{"formula": "Th (intrinsic stacking fault)", "source": "lab-measured", "stacking-fault energy [J/m²]": 0.12}
{"formula": "Ni (fcc)", "source": "lab-measured", "stacking-fault energy [J/m²]": 0.12}
{"formula": "Ag (fcc)", "source": "lab-measured", "stacking-fault energy [J/m²]": 0.019}
{"formula": "Cu0.95Al0.05 (fcc)", "source": "lab-measured", "stacking-fault energy [J/m²]": 0.024}
{"formula": "InP", "source": "lab-measured", "stacking-fault energy [J/m²]": 0.02}
{"formula": "Ag0.981Mn0.019 (intrinsic fault, 298 K)", "source": "lab-measured", "stacking-fault energy [J/m²]": 0.022}